Experimental results

As measured, ZnO (film, c-axis oriented SAW film on glass or sapphire) is found to have a static permittivity of 8.5.
As measured, Ca(Li0.3Nb0.6Ti0.1)O3 (ceramic, microwave frequency, oxygen-deficient O3-δ) is found to have a static permittivity of 35.
As measured, TiO2 (I41/amd, anatase, at MHz frequencies, 298 K) is found to have a static permittivity of 31.
GaAs (cubic, 298 K) was studied experimentally, and its static permittivity equals 12.
CuCl (cubic -43m) was studied experimentally, and its static permittivity equals 7.5.
As measured, CaZrO3 (ceramic, at 11 GHz) is found to have a static permittivity of 30.
As measured, LiIO3 (for longitudinal-wave transducer element) is found to have a static permittivity of 6.6.
As measured, Sr4AlNbO8 (ceramic, at 10.25 GHz) is found to have a static permittivity of 22.
As measured, AgBr (Fm-3m) is found to have a static permittivity of 12.
As measured, La2O3 (film, nearly amorphous ALD film, derived from electrical measurements) is found to have a static permittivity of 21.
TiO2 (P42/mnm, film, rutile, approximate, oriented ALD film on RuO2) was studied experimentally, and its static permittivity equals 155.
As measured, Eu2BaCuO5 (ceramic, microwave frequency) is found to have a static permittivity of 17.